| composition | diffusion prefactor D0 [cm²/s], lab-measured |
|---|---|
| Cu (for Fe, 733 to 1343 K) | 1.36 |